Experimental results

AlN (298 K) | experimental | exciton binding energy 44 meV
CdS (298 K) | experimental | exciton binding energy 29 meV